Au5Ba
Band gap: 0 eV

BaGa2SiSe6
Band gap: 2.88 eV

BaGa2SiS6
Band gap: 3.75 eV

Li2BaSnSe4
Band gap: 2.18 eV